Values from experiment

formula	unit cell (measured)
NaCa2.5(AlO2)6(SiO2)10(H2O)14 (garronite)	a = 10 Å
CaAl3(PO4)(SO4)(OH)6 (R-3m, woodhouseite)	a = 6.993 Å, c = 16.386 Å
PbZrO3 (orthorhombic)	a = 5.88 Å, b = 11.76 Å, c = 8.2 Å
CuPb13Sb7S24 (meneghinite, orthorhombic, alternative axis setting)	a = 11.29 Å, c = 4.12 Å
Mo2C	a = 3.002 Å, c = 4.724 Å
Ba7Al13 (P-3m1, trigonal, listed as BaAl2, stoichiometry later revised to Ba7Al13)	c = 17.269 Å
Fe5B2P (tetragonal)	a = 5.482 Å, c = 10.332 Å
Na2Mg(CO3)2	a = 4.96 Å, c = 16.53 Å
HfN (film, reactively evaporated on stainless steel at 550 C, 0.18 Pa)	a = 4.528 Å
Na8Eu2(Si2Te6)2	c = 8.439 Å
CoAl0.2Fe1.8O4 (Fd-3m, powder, cubic spinel, 298 K)	a = 8.378 Å
Pt2Si (P-62m, β, Fe2P type)	a = 6.54 Å, c = 3.606 Å
Zn0.5Ni0.5Fe2O4 (Fd-3m, ceramic, spinel)	a = 8.39 Å
Mn11Si19 (Nowotny chimney ladder, tetragonal)	a = 5.52 Å
Yb (α (fcc), 298 K)	a = 5.483 Å
CoCO3 (rhombohedral, hexagonal axes)	a = 4.66 Å, c = 14.96 Å
Cu2Ge0.5Sn0.5Se3 (polycrystal, ZnS type, cubic)	a = 5.62 Å
Bi2Sr2CaCu2O8 (not annealed)	a = 5.413 Å, b = 5.411 Å, c = 30.91 Å
PbSeO3 (monoclinic)	a = 4.552 Å, b = 5.525 Å, c = 6.633 Å
Mn7(AsO4)2(OH)8 (allactite)	a = 11.03 Å, b = 12.12 Å, c = 5.51 Å
Mg7SiB2N8 (monoclinic)	a = 10.56 Å, b = 6.899 Å, c = 5.908 Å
VO(HPO4)(H2O)0.5	a = 7.416 Å, b = 9.592 Å, c = 5.689 Å
CaNiBN (tetragonal)	c = 7.636 Å
La2CuO4 (nonconventional Abma setting)	a = 5.406 Å, b = 5.37 Å, c = 13.15 Å
YCo5 (degassed, hydrogen removed)	a = 4.945 Å, c = 3.958 Å
ScNi6Ge6 (P6/mmm)	a = 10.152 Å, c = 7.813 Å
NbZrP3O12 (powder, NASICON (NZP) type)	a = 8.7 Å
Zr (P63/mmc, α (A3, hP2), 298 K)	a = 3.232 Å, c = 5.148 Å
SiO2 (P6222, high quartz, high-temperature form)	a = 4.999 Å, c = 5.457 Å
LaBa1.4Ca0.6Cu3O7 (powder, La-123, perovskite-related, oxygen content 7+delta)	a = 3.883 Å, c = 11.66 Å
BaSnO3 (perovskite, cubic or pseudocubic cell)	a = 4.117 Å
Fe65Si35 (powder, bcc, mechanically alloyed 75 h, nanocrystalline, 298 K)	a = 2.823 Å